Measured properties

compound, source, Curie temperature [K]
EuO (crystals with 7 muB saturation moment), measured, 69.4
MnCo2O4 (spinel), measured, 203